Au (for Ag, 972 to 1280 K) | experimental | activation energy of diffusion 40.2 kcal/mol
Fe (α, chemical diffusion, 0.7-3.0 at.% Ti, for Ti, 1348 to 1498 K) | experimental | activation energy of diffusion 59.2 kcal/mol
Pb (polycrystal, for Tl, 479 to 596 K) | experimental | activation energy of diffusion 24.33 kcal/mol
Fe0.866Ni0.134 (γ, 0.06 wt% C, for Ni, 1323 to 1573 K) | experimental | activation energy of diffusion 64.5 kcal/mol
TiO2 (P42/mnm, rutile, ion-implanted Xe, low dose, for Xe) | experimental | activation energy of diffusion 78 kcal/mol
Pt (alloy initially 13.9 at% Cu, for Cu, 1314 to 1674 K) | experimental | activation energy of diffusion 55.7 kcal/mol
Pb (2.0 at% Sn alloy, for Sn, 518 to 558 K) | experimental | activation energy of diffusion 26.2 kcal/mol
Mo (for Nb, 2123 to 2623 K) | experimental | activation energy of diffusion 108.1 kcal/mol
Fe (for Fe) | experimental | activation energy of diffusion 57.3 kcal/mol
Fe (Fm-3m, polycrystal, γ, for P, 1553 to 1623 K) | experimental | activation energy of diffusion 69.8 kcal/mol
Zr (polycrystal, β, for V, 1473 to 1673 K) | experimental | activation energy of diffusion 57.2 kcal/mol
Ti (α, chemical diffusion, solid solution range, for Mo, 873 to 1073 K) | experimental | activation energy of diffusion 28.4 kcal/mol
Fe (Fm-3m, γ, for Ti, 1348 to 1498 K) | experimental | activation energy of diffusion 60 kcal/mol
Pd (for H) | experimental | activation energy of diffusion 5.45 kcal/mol
Ti (Im-3m, β, for Ti, 1173 to 1573 K) | experimental | activation energy of diffusion 28.6 kcal/mol
Sn (for In, along c, 453 to 494 K) | experimental | activation energy of diffusion 25.8 kcal/mol
Sn (for Hg, along [001], 448 to 505 K) | experimental | activation energy of diffusion 25.3 kcal/mol
Co0.58Al0.42 (Pm-3m, B2, for Co, 1273 to 1573 K) | experimental | activation energy of diffusion 85 kcal/mol
U0.9Mo0.1 (γ, chemical interdiffusion, for Mo, 1123 to 1323 K) | experimental | activation energy of diffusion 56.8 kcal/mol
Th (Fm-3m, polycrystal, α, for Pa, 1043 to 1183 K) | experimental | activation energy of diffusion 74.7 kcal/mol
Ni (0.12-0.17 at.% C, for C, 973 to 1573 K) | experimental | activation energy of diffusion 40 kcal/mol
Tl (polycrystal, bcc, for Au, 513 to 573 K) | experimental | activation energy of diffusion 6 kcal/mol
Pd0.9Rh0.1 (foil prehistory unknown, for H) | experimental | activation energy of diffusion 6.8 kcal/mol
Y (for Y, along c, 1173 to 1573 K) | experimental | activation energy of diffusion 60.3 kcal/mol
Ni (γ, 0-0.1 wt% C, for C, 1123 to 1373 K) | experimental | activation energy of diffusion 35.67 kcal/mol
Ni0.514Co0.486 (for Co, 1172 to 1465 K) | experimental | activation energy of diffusion 60.2 kcal/mol
Zr0.85Ca0.15O1.85 (fluorite, for O) | experimental | activation energy of diffusion 29 kcal/mol
Fe0.84Ni0.16 (for Fe, 1223 to 1473 K) | experimental | activation energy of diffusion 63 kcal/mol
Cr0.99Ta0.01 (polycrystal, for C, 1573 to 1773 K) | experimental | activation energy of diffusion 28.8 kcal/mol
NaAl11O17 (β-alumina, for Na, in the basal plane, 473 to 673 K) | experimental | activation energy of diffusion 3.81 kcal/mol
Fe0.883Si0.117 (polycrystal, for Fe, 1073 to 1573 K) | experimental | activation energy of diffusion 51.7 kcal/mol
Ag0.9825Cu0.0175 (polycrystal, for Ag, 973 to 1163 K) | experimental | activation energy of diffusion 44.8 kcal/mol